{"formula": "ErCo3B2 (P6/mmm, 298 K)", "source": "measured", "unit cell": "a = 5.003 Å"}